{"formula": "Cr7C3 (298 K)", "source": "measured", "heat capacity [J/(mol K)]": 209.16}